Ho0.95Y0.05Rh2Si2 (Curie-Weiss fit above 50 K, along [100]) by measurement -> Curie-Weiss temperature -5.4 K
Pb0.944Gd0.056Te (Fm-3m, NaCl structure, n-type, Curie-Weiss fit over 20-200 K) by measurement -> Curie-Weiss temperature -1.8 K
FeS (troilite, Fe1-xS, x near 0) by measurement -> Curie-Weiss temperature -1160 K
CeRh2Ge2 by measurement -> Curie-Weiss temperature -25 K
Yb0.83Fe4Sb12 (filled skutterudite) by measurement -> Curie-Weiss temperature 26.5 K
Sc2FeRu2.04Ir2.96B2 (fit 100-300 K) by measurement -> Curie-Weiss temperature 44.3 K
Fe0.1Co0.9Sb3 (skutterudite, nominal Fe content) by measurement -> Curie-Weiss temperature -7.37 K
Mn0.75Zn0.25F2 (P42/mnm, rutile, Curie-Weiss fit 76-295 K) by measurement -> Curie-Weiss temperature -76.5 K
TbB6 (Pm-3m, CaB6 type) by measurement -> Curie-Weiss temperature -35 K
TmPt2Al3 (Cmmm, YPt2Al3 type) by measurement -> Curie-Weiss temperature 12.8 K
CePd2Sn2 by measurement -> Curie-Weiss temperature -6 K
ReCl4 (Curie-Weiss fit 220-300 K, no temperature-independent term subtracted) by measurement -> Curie-Weiss temperature -158 K
FeO by measurement -> Curie-Weiss temperature -570 K
CeIr2Si2 (P-CeIr2Si2) by measurement -> Curie-Weiss temperature -360 K
La0.2Y0.8TiO3 (Pnma, fit with temperature-independent term) by measurement -> Curie-Weiss temperature 1 K
V5S6 (Curie-Weiss fit with temperature-independent term) by measurement -> Curie-Weiss temperature 4 K